Measurements on HfO2 (film, at 550 nm) yield a refractive index of 2.
Measurements on YVO4 (at 632.8 nm, in the basal plane) yield a refractive index of 2.
Measurements on MnS (Fm-3m, at 671 nm, alabandite) yield a refractive index of 2.7.
Measurements on SiO2 (at 400 nm, alpha-quartz, in the basal plane, 298 K) yield a refractive index of 1.6.
Measurements on CaMg0.25Al1.5Si1.25O6 (at 589 nm, clinopyroxene, greatest principal value) yield a refractive index of 1.7.
Measurements on Cd(NH3)4SeSO3 (at 589 nm, greatest principal value) yield a refractive index of 1.7.
Measurements on MgF2 (at 500 nm, wavelength approximate) yield a refractive index of 1.4.
Measurements on CsI (at 589 nm, eight-coordinate) yield a refractive index of 1.8.
Measurements on (NH4)2Mg(SO4)2(H2O)6 (at 486 nm, greatest principal value) yield a refractive index of 1.5.
By experiment, one obtains for SnO2 (P42/mnm, at 589 nm, cassiterite) a refractive index of 2.
By experiment, one obtains for K (at 250 nm) a refractive index of 0.74.
Measurements on HgS (at 630 nm, cinnabar, in the basal plane) yield a refractive index of 2.9.